Experimental results

## Ag2CrO4 (298 K)
Measured results
formation enthalpy: -172 kcal/mol

## H2MoO4(H2O) (yellow form, 298 K)
Measured results
formation enthalpy: -331 kcal/mol

## NaAlSi3O8 (analbite, 298 K)
Measured results
formation enthalpy: -937 kcal/mol

## ZrS2 (298 K)
Measured results
formation enthalpy: -135 kcal/mol

## GdAs (Fm-3m, NaCl structure)
Measured results
formation enthalpy: -74 kcal/mol

## ZrB2 (hexagonal)
Measured results
formation enthalpy: -78 kcal/mol

## H3PO3
Measured results
formation enthalpy: -230 kcal/mol

## (ClF2O)2SiF6 (from dissociation heat and gas formation enthalpies, 298 K)
Measured results
formation enthalpy: -496 kcal/mol

## UN (298 K)
Measured results
formation enthalpy: -71 kcal/mol

## Cu3P (298 K)
Measured results
formation enthalpy: -36 kcal/mol

## KH (298 K)
Measured results
formation enthalpy: -14 kcal/mol

## NH4H2PO4 (298 K)
Measured results
formation enthalpy: -345 kcal/mol

## CaMg(CO3)2 (dolomite, 298 K)
Measured results
formation enthalpy: -558 kcal/mol

## LaC2 (298 K)
Measured results
formation enthalpy: -17 kcal/mol

## PbS (298 K)
Measured results
formation enthalpy: -23 kcal/mol

## Sm2Zr2O7 (298 K)
Measured results
formation enthalpy: -973 kcal/mol

## HAlO2 (diaspore, derived from solubility free energy and entropy, 298 K)
Measured results
formation enthalpy: -238 kcal/mol

## K2S (298 K)
Measured results
formation enthalpy: -99 kcal/mol

## AuSn (298 K)
Measured results
formation enthalpy: -7.3 kcal/mol

## MnCl2(H2O)2 (298 K)
Measured results
formation enthalpy: -261 kcal/mol

## CrSi2 (P6222, C40)
Measured results
formation enthalpy: -24 kcal/mol